ZnSe (F-43m, zincblende) by measurement -> hardness 137 kgf/mm²
CrN (film, hard coating) by measurement -> hardness 2500 kgf/mm²
B4C by measurement -> hardness 2750 kgf/mm²